Reported measurements

Si (amorphous) | experimental | band gap 1.5 eV
HgIn2Te4 (I-42m, ordered vacancy compound, direct, E perpendicular to c, polarized absorption and electroreflectance) | experimental | band gap 1.0 eV
SrTiO3 (perovskite, thermal gap from temperature dependence of n- and p-type conductivity, mobility variation neglected, Fe-doped, high-temperature conductivity) | experimental | band gap 3.3 eV
Ag2S (approximate value) | experimental | band gap 1.1 eV
ZnS (P63mc, 8H) | experimental | band gap 3.8 eV
Cu2CdGeSe4 (Pmn21, wurtz-stannite, direct, 300 K) | experimental | band gap 1.2 eV
Tl2S | experimental | band gap 1.2 eV
Na2Ti6O13 (powder) | experimental | band gap 3.5 eV